When CdS (donor, first ionization, extrapolated to infinite dilution, tentative assignment, for S vacancy) is measured, the defect level below the conduction band is 0.032 eV. When GaN (donor, Ga_i++ state, electron trap in neutron-irradiated n-type, for Ga interstitial) is measured, the defect level below the conduction band is 0.85 eV. When Si0.95Ge0.05 (film, relaxed epilayer, n-type Sb-doped, apparent activation energy, for C interstitial) is measured, the defect level below the conduction band is 0.101 eV. Researchers measured Si (nitrogen-related deep level, before annealing, for N) and found that its defect level below the conduction band is 0.57 eV.